{"formula": "Mn0.25NbS2 (fit above 650-700 K)", "source": "lab-measured", "Curie-Weiss temperature [K]": -97}
{"formula": "YbFe2O4 (Yb3+ sublattice contribution only, low temperatures, approximate, for Yb)", "source": "lab-measured", "Curie-Weiss temperature [K]": -6}
{"formula": "CsNiCl3 (P63/mmc, hexagonal)", "source": "lab-measured", "Curie-Weiss temperature [K]": -69}
{"formula": "Sr3Ir2O7 (Curie-Weiss fit at 7 T, in the basal plane)", "source": "lab-measured", "Curie-Weiss temperature [K]": -17}
{"formula": "Nd2O3", "source": "lab-measured", "Curie-Weiss temperature [K]": -27}
{"formula": "NiCl2(H2O)6 (along a, 13.8 to 20.4 K)", "source": "lab-measured", "Curie-Weiss temperature [K]": -7.5}
{"formula": "YBa2Cu3O7 (Curie-Weiss fit with temperature-independent term, above Tc)", "source": "lab-measured", "Curie-Weiss temperature [K]": -38.7}
{"formula": "Fe0.008Cu0.992 (approximate, spin-glass alloy)", "source": "lab-measured", "Curie-Weiss temperature [K]": -1}
{"formula": "Bi0.5Ca0.25Ba0.25Fe0.5Mn0.25Ti0.25O3 (ceramic, double perovskite, before increased pre-sintering)", "source": "lab-measured", "Curie-Weiss temperature [K]": -161}
{"formula": "HoB12 (polycrystal, Curie-Weiss fit, 90 to 1200 K)", "source": "lab-measured", "Curie-Weiss temperature [K]": -31.5}
{"formula": "FeO (fcc)", "source": "lab-measured", "Curie-Weiss temperature [K]": -570}
{"formula": "TbSe (Fm-3m)", "source": "lab-measured", "Curie-Weiss temperature [K]": -53.5}
{"formula": "CoCl2 (Curie-Weiss fit to paramagnetic susceptibility)", "source": "lab-measured", "Curie-Weiss temperature [K]": 33}
{"formula": "Mn(OH)2 (P-3m1, trigonal)", "source": "lab-measured", "Curie-Weiss temperature [K]": -28}
{"formula": "DyRhIn5 (P4/mmm, HoCoGa5 type, Curie-Weiss fit above 150 K, 0.1 T, along [001])", "source": "lab-measured", "Curie-Weiss temperature [K]": 9.6}